Experimental results

As measured, ZnO (P63mc, wurtzite, in the basal plane) is found to have a linear thermal expansion coefficient of 6.5 10⁻⁶/K.
As measured, Al2O3 (in the basal plane, 100 to 273 K) is found to have a linear thermal expansion coefficient of 2.55 10⁻⁶/K.
W2C (293 to 1273 K) was studied experimentally, and its linear thermal expansion coefficient equals 6 10⁻⁶/K.
As measured, MgCr2O4 (picrochromite, 373 to 473 K) is found to have a linear thermal expansion coefficient of 5.8 10⁻⁶/K.